[experimental] BeO (porosity 0.006): longitudinal speed of sound = 11910 m/s
[experimental] Cu (annealed): longitudinal speed of sound = 4769 m/s
[experimental] Al (polycrystal, rolled, approximate value): longitudinal speed of sound = 6421 m/s
[experimental] LaFe3CoSb12 (filled skutterudite, 298 K): longitudinal speed of sound = 4484 m/s